Values from experiment

[lab-measured] Bi2Sr2CaCu2O8 (charge-carrier plasmon, not valence plasmon, at q = 0.1 1/A, in the basal plane): bulk plasmon energy = 1 eV
[lab-measured] Al (film, 45 keV electrons, peak spacing): bulk plasmon energy = 15 eV
[lab-measured] Bi: bulk plasmon energy = 15 eV
[lab-measured] GaP (298 K): bulk plasmon energy = 16.5 eV
[lab-measured] Cd (sharp loss peak): bulk plasmon energy = 9.07 eV
[lab-measured] Ge (film, peak of -Im(1/eps) derived from optical constants): bulk plasmon energy = 16.1 eV
[lab-measured] Al (loss function derived from optical data): bulk plasmon energy = 15.2 eV
[lab-measured] Bi: bulk plasmon energy = 14.7 eV
[lab-measured] Sb: bulk plasmon energy = 15.3 eV
[lab-measured] InSb: bulk plasmon energy = 12 eV
[lab-measured] Pb: bulk plasmon energy = 12.96 eV
[lab-measured] SN (film, polymeric (SN)x, conduction-electron plasmon, epitaxial film, beam parallel to b): bulk plasmon energy = 2.4 eV
[lab-measured] KBr (dominant loss peak, often interpreted as volume plasmon): bulk plasmon energy = 13.2 eV
[lab-measured] Be: bulk plasmon energy = 19.9 eV
[lab-measured] Ge (amorphous): bulk plasmon energy = 15.5 eV
[lab-measured] Mo ((100) face, broad peak, about 8 eV half-height width, approximate centre): bulk plasmon energy = 23 eV
[lab-measured] TiSe2 (pi plasmon only, q parallel to c, along c): bulk plasmon energy = 5.8 eV
[lab-measured] ZnSe: bulk plasmon energy = 16 eV
[lab-measured] Nb (higher of two plasmon satellites): bulk plasmon energy = 20 eV
[lab-measured] Cd (volume plasmon, from optical energy-loss function): bulk plasmon energy = 8.8 eV
[lab-measured] SrF2 (F 2p valence band plasmon): bulk plasmon energy = 17.2 eV
[lab-measured] GaAs: bulk plasmon energy = 15.8 eV
[lab-measured] ReO3: bulk plasmon energy = 2.1 eV
[lab-measured] TiS2 (pi plasmon only, q perpendicular to c, in the basal plane): bulk plasmon energy = 7.3 eV